compound	piezoelectric coefficient d32 (lab-measured) [pC/N]
Ba2NaNb5O15 (orthorhombic, 296 K)	-6